{"formula": "ZnS (below 1213 K, for Zn)", "source": "experimental", "diffusion prefactor D0 [cm²/s]": 0.0003}
{"formula": "KCl (for Rb, 880 to 1036 K)", "source": "experimental", "diffusion prefactor D0 [cm²/s]": 26.8}
{"formula": "Zr (α, for H, 548 to 973 K)", "source": "experimental", "diffusion prefactor D0 [cm²/s]": 0.007}
{"formula": "Al (for Au, 642 to 928 K)", "source": "experimental", "diffusion prefactor D0 [cm²/s]": 0.131}
{"formula": "KBr (for K, 743 to 1003 K)", "source": "experimental", "diffusion prefactor D0 [cm²/s]": 0.01}
{"formula": "Fe (Fm-3m, gamma, chemical diffusion, 0-0.59 at% Mo, for Mo, 1423 to 1533 K)", "source": "experimental", "diffusion prefactor D0 [cm²/s]": 0.068}
{"formula": "LiTaO3 (Y-cut, vapor source, for Zn, along c)", "source": "experimental", "diffusion prefactor D0 [cm²/s]": 0.0385}
{"formula": "Mo0.26U0.74 (γ, interdiffusion, for Mo, 1123 to 1323 K)", "source": "experimental", "diffusion prefactor D0 [cm²/s]": 0.00021}